Measurements on PbCl2 (Pnma, C23, 298.15 K) yield a standard entropy of 136 J/(mol K).
Measurements on V2O3 (298 K) yield a standard entropy of 98 J/(mol K).
Measurements on BaCl2(H2O)2 (298 K) yield a standard entropy of 202.9 J/(mol K).
Measurements on Al2SiO5 (sillimanite, 298 K) yield a standard entropy of 95.4 J/(mol K).
By experiment, one obtains for BaCO3 (298 K) a standard entropy of 112.2 J/(mol K).
By experiment, one obtains for K2O (298 K) a standard entropy of 98 J/(mol K).
By experiment, one obtains for CuBr (F-43m, zincblende, 298 K) a standard entropy of 96.07 J/(mol K).
Measurements on CrI2 (monoclinic) yield a standard entropy of 155 J/(mol K).